{"formula": "ZnO (acceptor, shallow state, for Li)", "source": "measured", "defect level above the valence band [eV]": 0.15}
{"formula": "Si (acceptor, second ionization level (E2), for Ni)", "source": "measured", "defect level above the valence band [eV]": 0.7}
{"formula": "ZnS (film, uncontrolled Cu impurity, for Cu)", "source": "measured", "defect level above the valence band [eV]": 1.34}
{"formula": "ZnS (acceptor (-/0), substitutional on cation site, for Ni)", "source": "measured", "defect level above the valence band [eV]": 2.46}
{"formula": "ZnSe (single donor (0/+), for Co)", "source": "measured", "defect level above the valence band [eV]": 0.3}
{"formula": "Ge (isolated interstitial, 1 MeV electron-irradiated, for Ge interstitial)", "source": "measured", "defect level above the valence band [eV]": 0.42}
{"formula": "Ge (second (middle) acceptor level, substitutional, for Cu)", "source": "measured", "defect level above the valence band [eV]": 0.32}
{"formula": "C (Fd-3m, diamond, acceptor, type IIb, for B)", "source": "measured", "defect level above the valence band [eV]": 0.37}
{"formula": "Ge (substitutional, acceptor, for Cu)", "source": "measured", "defect level above the valence band [eV]": 0.04}
{"formula": "Si (acceptor, hole trap H1, n-type Czochralski, for carbon-oxygen-hydrogen complex)", "source": "measured", "defect level above the valence band [eV]": 0.38}
{"formula": "Ge (double acceptor, first ionization, for Co)", "source": "measured", "defect level above the valence band [eV]": 0.25}
{"formula": "BN (F-43m, cubic (zincblende), acceptor, activation energy from electrical properties, for Be)", "source": "measured", "defect level above the valence band [eV]": 0.23}
{"formula": "SiC (F-43m, 3C, acceptor, carbon site, for B)", "source": "measured", "defect level above the valence band [eV]": 0.73}
{"formula": "Ge (Fd-3m, diamond, acceptor, for Al)", "source": "measured", "defect level above the valence band [eV]": 0.01}
{"formula": "ZnSe (single donor (0/+), for Cr)", "source": "measured", "defect level above the valence band [eV]": 0.44}
{"formula": "ZnSe (acceptor, Ag-implanted, depth from TSC peak temperature, for Ag)", "source": "measured", "defect level above the valence band [eV]": 0.5}
{"formula": "Ge (acceptor, for Co)", "source": "measured", "defect level above the valence band [eV]": 0.48}
{"formula": "Ge (acceptor, for In)", "source": "measured", "defect level above the valence band [eV]": 0.0112}
{"formula": "Si (acceptor, deep level, for In)", "source": "measured", "defect level above the valence band [eV]": 0.16}
{"formula": "GaAs (single acceptor (0/-), for Co)", "source": "measured", "defect level above the valence band [eV]": 0.16}
{"formula": "Al0.27Ga0.73N (acceptor, activation energy, for Mg)", "source": "measured", "defect level above the valence band [eV]": 0.31}
{"formula": "Ge (donor, +/0 transition, substitutional, for Ag)", "source": "measured", "defect level above the valence band [eV]": 0.035}
{"formula": "GaAs (EL2, double donor, first ionisation (0/+), semi-insulating, for As antisite)", "source": "measured", "defect level above the valence band [eV]": 0.75}
{"formula": "Zn0.63Mn0.37Se (acceptor, Ni2+ to Ni+ optical ionization, for Ni, 5 K)", "source": "measured", "defect level above the valence band [eV]": 1.816}
{"formula": "Ge (for Co)", "source": "measured", "defect level above the valence band [eV]": 0.09}
{"formula": "Si (donor, charge transition 0/+, for divacancy)", "source": "measured", "defect level above the valence band [eV]": 0.21}
{"formula": "Si (donor, interstitial (uncertain), for Ru)", "source": "measured", "defect level above the valence band [eV]": 0.26}
{"formula": "GaAs (shallow acceptor ionization energy, for C)", "source": "measured", "defect level above the valence band [eV]": 0.026}
{"formula": "Si (donor, for Fe-B pair)", "source": "measured", "defect level above the valence band [eV]": 0.09}
{"formula": "Si (acceptor, lower of two levels, for Zn)", "source": "measured", "defect level above the valence band [eV]": 0.31}
{"formula": "CdSe (acceptor, on Cd site, for Cu)", "source": "measured", "defect level above the valence band [eV]": 0.64}
{"formula": "CoO (ceramic, acceptor, Li+-Co3+ centre, low Li concentration limit, for Li)", "source": "measured", "defect level above the valence band [eV]": 0.43}